Measured properties

Researchers measured C (Fd-3m, diamond, relative to graphite, 298 K) and found that its formation enthalpy is 1.87 kJ/mol.

When AgNO3 (orthorhombic, 293 K) is measured, the formation enthalpy is -123 kJ/mol.

When CaCl2(H2O)6 (P-31m, trigonal, 298 K) is measured, the formation enthalpy is -2608 kJ/mol.

Researchers measured LiTl (β-brass type, 298 K) and found that its formation enthalpy is -53.6 kJ/mol.

Researchers measured FeCr2O4 (chromite, 298 K) and found that its formation enthalpy is -1444.7 kJ/mol.

Researchers measured SbF3 and found that its formation enthalpy is -907 kJ/mol.

When ZrCl2 is measured, the formation enthalpy is -520 kJ/mol.

When MnTiO3 (pyrophanite, 298 K) is measured, the formation enthalpy is -1350.7 kJ/mol.

Researchers measured MgFe2O4 (magnesioferrite, 298 K) and found that its formation enthalpy is -1440 kJ/mol.

Researchers measured BaO (298.15 K) and found that its formation enthalpy is -548 kJ/mol.

Researchers measured CrI2 (298 K) and found that its formation enthalpy is -158.2 kJ/mol.

When NiSe2 (298.15 K) is measured, the formation enthalpy is -115.5 kJ/mol.